Values from experiment

By experiment, one obtains for SnO2 (298 K) a heat capacity of 52.6 J/(mol K).
Measurements on SiO2 (amorphous, fused silica, Corning 7940, 298 K) yield a heat capacity of 44.4 J/(mol K).
Measurements on LiOH(H2O) (298 K) yield a heat capacity of 79.5 J/(mol K).
By experiment, one obtains for B (298 K) a heat capacity of 12 J/(mol K).
Measurements on K (mean over 0-100 C, 273 to 373 K) yield a heat capacity of 28.9 J/(mol K).
By experiment, one obtains for CaCl2(H2O)6 (273 K) a heat capacity of 290 J/(mol K).
Measurements on Ce (298.15 K) yield a heat capacity of 26.4 J/(mol K).
By experiment, one obtains for Cr3C2 (powder, 297.3 K) a heat capacity of 97.9 J/(mol K).
By experiment, one obtains for Gd2O3 (Ia-3, cubic, Mn2O3 type) a heat capacity of 100 J/(mol K).
Measurements on Re (293 K) yield a heat capacity of 25.6 J/(mol K).
Measurements on BaI2 (Pnma, C23, 298 K) yield a heat capacity of 77.5 J/(mol K).
By experiment, one obtains for CsBr (298 K) a heat capacity of 51.76 J/(mol K).
By experiment, one obtains for NH4Cl (solid, 298 K) a heat capacity of 86.9 J/(mol K).
By experiment, one obtains for Be3N2 (α, 298.15 K) a heat capacity of 64.358 J/(mol K).
By experiment, one obtains for SiO2 (amorphous, vitreous silica, 300 K) a heat capacity of 44.4 J/(mol K).
Measurements on Fe0.71Ni0.29 (polycrystal, 293 K) yield a heat capacity of 28.3 J/(mol K).